With a band gap of about 1.3 eV, thallium arsenic selenide (Tl3AsSe3) is a semiconductor. B12As2 has a band gap of about 3.47 eV.